Laboratory data

Researchers measured Ir2P (cubic) and found that its unit cell is a = 5.54 Å. Researchers measured PuO (face-centred cubic) and found that its unit cell is a = 4.958 Å. Researchers measured NaMnF4 (298 K) and found that its unit cell is a = 5.748 Å, b = 4.892 Å, c = 5.736 Å. When Ba14CaN6Na7 (R-3c, 293 K) is measured, the unit cell is a = 11.36 Å, c = 63.061 Å. When CsBO2 is measured, the unit cell is a = 13.637 Å. Researchers measured CdO2 (cubic) and found that its unit cell is a = 5.313 Å. Researchers measured Ba2MnUO6 (Fm-3m, (NH4)3FeF6 type) and found that its unit cell is a = 8.469 Å. When Fe (Fm-3m, fcc, 1373 K) is measured, the unit cell is a = 3.66 Å. Researchers measured Cu8AgBi13S24 (cuprobismutite) and found that its unit cell is a = 17.65 Å, b = 3.93 Å, c = 15.24 Å. Researchers measured Gd1.7Pr1.15Bi0.15Ga0.65Fe4.35O12 (Ia-3d, garnet) and found that its unit cell is a = 12.538 Å. Researchers measured Rb2Nb8O21 (tetragonal) and found that its unit cell is a = 26.55 Å, c = 3.85 Å. Researchers measured WB (Bf, form above 1850 C) and found that its unit cell is a = 3.2 Å, b = 8.42 Å, c = 3.08 Å. When NbS2Br2 (NbS2I2 type, triclinic) is measured, the unit cell is a = 6.589 Å, b = 7.254 Å, c = 6.528 Å. When La0.825Ce0.175Fe12B6 (R-3m, SrNi12B6 type, 298 K) is measured, the unit cell is a = 9.629 Å, c = 7.606 Å. When Li46.0H5.8Na5.1K0.1Al57Si135O384 (powder, zeolite Y, anhydrous (dehydrated) zeolite, 298 K) is measured, the unit cell is a = 24.45 Å. Researchers measured BN (B12) and found that its unit cell is a = 2.52 Å, c = 6.69 Å. Researchers measured GeBi4Te7 (trigonal) and found that its unit cell is a = 4.348 Å. When Ca(H2PO4)2(H2O) (triclinic) is measured, the unit cell is c = 6.46 Å. Researchers measured FeSbTe (arsenopyrite type, 298 K) and found that its unit cell is c = 6.58 Å. When Dy (P63/mmc, hcp, 298 K) is measured, the unit cell is a = 3.592 Å, c = 5.652 Å. When Li2NiPO4F (orthorhombic) is measured, the unit cell is a = 10.473 Å. When (NH4)3P3O9 is measured, the unit cell is a = 11.515 Å, b = 12.206 Å, c = 7.699 Å. Researchers measured PbMg0.25Mn0.25Ta0.5O3 (perovskite) and found that its unit cell is a = 4.015 Å. Researchers measured LiNi0.5Ti0.5O2 (LiFeO2 type (NaCl superstructure or random)) and found that its unit cell is a = 4.144 Å. Researchers measured TiO2 (rutile) and found that its unit cell is c = 3 Å. When Ti3AlC2 (P63/mmc, powder, 312 MAX) is measured, the unit cell is c = 18.42 Å. Researchers measured MnI2 (P-3m1, CdI2 type) and found that its unit cell is a = 4.16 Å, c = 6.82 Å. When YbRh1.4Sn4.6 (Pm-3n, Pr3Rh4Sn13 type) is measured, the unit cell is a = 9.692 Å. When Bi2O3 (γ, bcc, 298 K) is measured, the unit cell is a = 10.26 Å. When Tl (Im-3m, β, bcc (A2)) is measured, the unit cell is a = 3.875 Å. Researchers measured Ni74.7P2.5Sn22.8 (Fm-3m, Ni3Sn HT, BiF3 type, composition by EDX/WDS, annealed at 850 C) and found that its unit cell is a = 5.853 Å. When CsCl (Pm-3m, CsCl type, 298 K) is measured, the unit cell is a = 4.121 Å.